Experimental results

Measurements on Se (hexagonal (metallic)) yield a density of 4.79 g/cm³.
Measurements on Na(H2O)(N5)(H2O)2 (170 K) yield a density of 1.471 g/cm³.
Measurements on Cu2PO4OH (libethenite) yield a density of 3.93 g/cm³.
Measurements on SiC (powder, reinforcement particulate) yield a density of 3.2 g/cm³.